Task: give the experimental result for Ga (along c, 273 K).
Answer: resistivity 50.3 μΩ cm

Q: What resistivity has been measured for Pt0.9Ir0.1 (nominal 10% Ir by weight)?
A: 24.9 μΩ cm.